Experiment gives Ho (P63/mmc, hcp, 298 K) a unit cell of a = 3.58 Å, c = 5.627 Å.
Experiments find that Cu5(SiO3)4(OH)2 (shattuckite) has a unit cell of a = 9.876 Å, b = 19.812 Å, c = 5.381 Å.
Experiments find that CuEr3GeS7 (hexagonal) has a unit cell of c = 5.784 Å.
Experiment gives Au2Bi (Cu2Mg type) a unit cell of a = 7.942 Å.
Experiment gives ZrTe2 (P-3m1, CdI2 type) a unit cell of a = 3.952 Å.
Experiments find that Nd2Te5 (Nd2Te5 type) has a unit cell of c = 4.409 Å.
Experiments find that LaNi4.5Al0.5 (before hydrogenation) has a unit cell of a = 5.029 Å, c = 4.002 Å.
Experiments find that GaSe (hexagonal) has a unit cell of a = 3.755 Å, c = 15.94 Å.
Experiment gives Cu0.903Zn0.097 (polycrystal, after ECAP, 2 passes, severely deformed) a unit cell of a = 3.637 Å.
Experiment gives CoS (P63/mmc, NiAs type) a unit cell of a = 3.38 Å, c = 5.16 Å.
Experiments find that Eu4LuSn3S12 (orthorhombic) has a unit cell of a = 3.92 Å, b = 20.132 Å, c = 11.459 Å.
Experiment gives Pb3(VO4)2 a unit cell of a = 7.525 Å, b = 6.109 Å, c = 9.325 Å.
Experiments find that LaBO3 (orthorhombic) has a unit cell of a = 8.237 Å, b = 5.842 Å, c = 5.11 Å.
Experiments find that LuBr3 (R-3, FeCl3 type) has a unit cell of a = 6.95 Å, c = 19.109 Å.
Experiments find that Na2CsC60 (powder, fcc, nominal composition, sample 1) has a unit cell of a = 14.132 Å.
Experiment gives Ag4Zr(S2O7)4 a unit cell of a = 18.294 Å, b = 7.044 Å, c = 19.991 Å.
Experiments find that NiFe2O4 has a unit cell of a = 8.32 Å.
Experiments find that MnSiO3 (rhodonite) has a unit cell of c = 6.7 Å.
Experiment gives Al68Cu7Ru17Si8 (Im-3, powder, 1/1-1/1-1/1 approximant) a unit cell of a = 12.496 Å.
Experiments find that Bi0.8Dy0.2FeO3 (ceramic, orthorhombic Pnma, nominal composition, coexists with 19% R3c phase) has a unit cell of a = 5.401 Å, b = 7.782 Å, c = 5.59 Å.
Experiments find that Ni75.26Al23.77B0.97 (Pm-3m, powder, L1_2, annealed, 298 K) has a unit cell of a = 3.581 Å.
Experiment gives Pb0.884Cd0.116Te (powder, smoothed fit to measured a(T), 200 K) a unit cell of a = 6.398 Å.
Experiments find that TaF5 (MoF5 type, monoclinic) has a unit cell of a = 9.63 Å, b = 14.43 Å, c = 5.12 Å.
Experiments find that Mg2NiH4 (monoclinic) has a unit cell of a = 6.497 Å, b = 6.414 Å, c = 6.601 Å.
Experiment gives H (P63/mmc, β, hcp, below -259.34 C) a unit cell of a = 3.776 Å, c = 6.162 Å.
Experiments find that TiN (film, from (200) reflection, sputtered at -40 V bias, strained film) has a unit cell of a = 4.258 Å.
Experiments find that Cu5Cd8 (γ-brass type) has a unit cell of a = 9.615 Å.
Experiment gives KNbO3 (orthorhombic perovskite type) a unit cell of a = 3.971 Å, b = 5.695 Å, c = 5.72 Å.
Experiment gives Rb2SnBr6 (J1_1 (K2PtCl6 type)) a unit cell of a = 10.6 Å.
Experiments find that UAlRu (P-62m) has a unit cell of a = 6.895 Å.
Experiments find that VO1.79F0.21 (P42/mnm, rutile) has a unit cell of a = 4.569 Å, c = 2.886 Å.
Experiments find that Lu2Co17 (P63/mmc, Th2Ni17 type) has a unit cell of a = 8.29 Å, c = 8.12 Å.